Reported measurements

In the laboratory, SmFeSi (P4/nmm, PbFCl type) shows a unit cell of a = 4.031 Å, c = 6.82 Å.
In the laboratory, MgSiO3 (enstatite) shows a unit cell of a = 18.22 Å, b = 8.829 Å, c = 5.192 Å.
In the laboratory, YAl2 (Fd-3m, Cu2Mg type) shows a unit cell of a = 7.843 Å.
In the laboratory, NaGdF4 (P-6, hexagonal) shows a unit cell of a = 6.025 Å, c = 3.611 Å.
According to lab measurements, PtSb (P63/mmc, NiAs type (B8)) has a unit cell of a = 4.14 Å, c = 5.48 Å.
In the laboratory, Be2Zr (P6/mmm, C32) shows a unit cell of a = 3.814 Å, c = 3.23 Å.
According to lab measurements, Na6Pb4(BeF4)6F2 (P63/m, apatite) has a unit cell of c = 6.997 Å.
In the laboratory, Ca3Li0.5Nb2Ga2.5O12 (Ia-3d, garnet, fiber crystal, melt composition) shows a unit cell of a = 12.542 Å.